| compound | refractive index, experimental |
|---|---|
| AlP (F-43m, zincblende, near band gap energy, 298 K) | 3 |
| GaAs (at 700 nm) | 3.8 |
| (NPCl2)3 (Pnma, at 589 nm, greatest principal value, 298 K) | 1.631 |
| PbO (P4/nmm, at 671 nm, litharge (tetragonal, B10), in the basal plane) | 2.665 |
| Pb (at 630 nm, bulk metal) | 1.97 |
| K2PtCl6 (at 589 nm, cubic, approximate) | 1.825 |
| FeSO4(H2O)5 (at 589 nm, siderotil, greatest principal value) | 1.542 |
| CaNd2(UO2)(CO3)4(OH)2(H2O)6 (at 589 nm, shabaite-(Nd), greatest principal value) | 1.6 |